[lab-measured] Pd: work function = 5.4 eV
[lab-measured] Th (polycrystal, average over exposed faces, mean of several experiments): work function = 3.4 eV
[lab-measured] C (monolayer, graphene, neutral (undoped) graphene): work function = 4.5 eV
[lab-measured] Nd2O3 (effective thermionic work function, 1673 K): work function = 3.1 eV